Measured properties

Experiments find that Zn (along 41.8 deg from c) has a shear modulus of 27 GPa.
Experiment gives SrSO4 (celestite, isotropic aggregate value, 298 K) a shear modulus of 22 GPa.
Experiment gives V (bcc) a shear modulus of 47 GPa.
Experiments find that Nd2SrAl2O7 has a shear modulus of 104 GPa.
Experiment gives BeO (ceramic, sintered, specific gravity 2.90) a shear modulus of 138 GPa.
Experiment gives Fe (approximate, 298 K) a shear modulus of 85 GPa.
Experiment gives MoSi2 (I4/mmm, tetragonal, sample density 5.991 g/cm3, about 96% dense) a shear modulus of 165 GPa.
Experiments find that Zn (hexagonal) has a shear modulus of 42 GPa.
Experiments find that MgAl2O4 (spinel, isotropic average from single-crystal constants, 298 K) has a shear modulus of 108 GPa.
Experiments find that ZrB2 (P6/mmm, C32) has a shear modulus of 205 GPa.
Experiments find that NaCl (Fm-3m, rock salt, Hill average from single-crystal constants, 300 K) has a shear modulus of 14 GPa.
Experiments find that Th (fcc) has a shear modulus of 27 GPa.
Experiment gives Mg (polycrystal, 99.9+% purity) a shear modulus of 17 GPa.
Experiment gives AlB12 (ceramic) a shear modulus of 182 GPa.
Experiment gives Au (Fm-3m, polycrystal, fcc) a shear modulus of 28 GPa.
Experiment gives Au a shear modulus of 28 GPa.